Task: give the experimental result for TiN (Fm-3m, rock-salt (B1), 293 K).
Answer: unit cell a = 4.24 Å

Task: give the experimental result for NbSe2 (hexagonal, high-temperature form).
Answer: unit cell a = 3.44 Å, c = 25.24 Å

Task: give the experimental result for K3AgO2.
Answer: unit cell a = 12.3 Å, b = 12.3 Å, c = 13.48 Å

Q: What unit cell has been measured for Ba2YCu4O8 (film)?
A: a = 3.86 Å, b = 3.86 Å, c = 27.24 Å.

Q: What unit cell has been measured for CeRhGe3 (I4mm, BaNiSn3 type)?
A: c = 9.993 Å.

Q: What unit cell has been measured for MgMn2O4 (tetragonally distorted spinel, face-centred pseudo-cubic cell, 298 K)?
A: c = 9.201 Å.

Task: give the experimental result for BaTiO3 (tetragonal, 393 K).
Answer: unit cell a = 4.002 Å, c = 4.021 Å

Q: What unit cell has been measured for Ag5SbS4 (stephanite)?
A: c = 8.5 Å.